Values from experiment

[measured] Fe2O3 (R-3c, film, hematite, hydrothermal nanorod film, diffuse reflectance): optical gap = 2.1 eV
[measured] Ba0.88Ca0.12Zr0.12Ti0.88O3 (ceramic, direct, (αhν)^2 plot, UV-visible Tauc plot): optical gap = 3.2 eV
[measured] ZnO (amorphous, film): optical gap = 3.4 eV
[measured] Na0.46Bi0.46Ba0.08TiO3 (ceramic, UV-visible): optical gap = 3.1 eV